Reported measurements

- CdCr2Se4 (Fd-3m, spinel): unit cell (experimental) a = 10.755 Å